Experimental results

| composition | cohesive energy [kJ/mol], experimental |
|---|---|
| P (black, atomization enthalpy at 298 K, 298 K) | 354 |
| Li (standard enthalpy of atomisation from the element's standard state, not 0 K energy) | 159.3 |
| Ba (standard enthalpy of atomization, 298 K) | 178 |
| Fe (heat of sublimation at 25 C, 298 K) | 398.6 |
| U (atomization enthalpy at 298 K, 298 K) | 523 |
| As (enthalpy of atomization of the standard state, 298 K) | 287 |
| Er (enthalpy of sublimation at 298 K, 298 K) | 316.4 |
| Mn (cubic, atomization enthalpy at 298 K, 298 K) | 280.7 |
| HgS (enthalpy of atomisation at 298 K, 298 K) | 398.3 |
| Cs (standard enthalpy of atomisation) | 79 |
| Au (heat of sublimation at 0 K, 0 K) | 367 |
| As (standard sublimation enthalpy, 298 K) | 302.5 |
| Ti (sublimation energy at 298 K, 298 K) | 473 |
| W (Im-3m, bcc, sublimation enthalpy, 298 K) | 860.37 |
| Ag (atomization enthalpy of standard state, 298 K) | 284.9 |
| Nb (enthalpy of atomisation at 298 K, 298 K) | 774 |
| Ni (standard enthalpy of atomization) | 430.1 |
| Fe (heat of atomization at 298 K, 298 K) | 416 |
| Ca (sublimation enthalpy at 298 K, 298 K) | 177.8 |
| B (atomisation enthalpy at 298 K from standard-state element, 298 K) | 565 |
| Ti (standard enthalpy of atomisation) | 473 |
| Rb (bcc) | 84.5 |
| Nb | 720 |
| Er (enthalpy of sublimation) | 317.2 |
| TiO (atomisation enthalpy at 298 K, 298 K) | 1238.8 |
| Ta (enthalpy of atomisation, 298 K) | 781 |
| Sr (atomisation enthalpy) | 164 |
| Ge (enthalpy of atomization at 298 K, from standard state, 298 K) | 374.5 |
| CaCO3 (standard enthalpy of atomisation) | 2850 |
| Zr (hcp, atomisation enthalpy at 298 K, 298 K) | 610.9 |
| Mg (enthalpy of atomisation) | 148 |
| Te (0 K) | 196 |